Experiments find that NaCa2(SiO3)3H (pectolite, specific gravity of mineral) has a density of 2.9 g/cm³.
Experiments find that Po (α, simple cubic) has a density of 9.196 g/cm³.
Experiment gives Co(NH3)6(NO3)3 (tetragonal, 298 K) a density of 1.804 g/cm³.
Experiment gives KPb26Ag9Cu24(OH)48Cl62 (boleite) a density of 5.05 g/cm³.
Experiments find that Cu2ZnGeSe4 (I-42m, stannite) has a density of 5.48 g/cm³.
Experiment gives Fe (bcc (α), 293 K) a density of 7.87 g/cm³.
Experiments find that SiO2 (α-cristobalite) has a density of 2.32 g/cm³.
Experiment gives Ag4.8Hg1.6GeSe6 (γ-phase, orthorhombic, calculated from X-ray data) a density of 7.241 g/cm³.
Experiments find that Cd(N3)2 (Pbca, orthorhombic) has a density of 3.24 g/cm³.
Experiments find that CrCl3(H2O)6 ([Cr(H2O)5Cl]Cl2·H2O isomer) has a density of 1.76 g/cm³.
Experiment gives FeAsO4(H2O)2 (scorodite) a density of 3.22 g/cm³.
Experiments find that FeTe2 (Pnnm, marcasite, from X-ray cell) has a density of 8.07 g/cm³.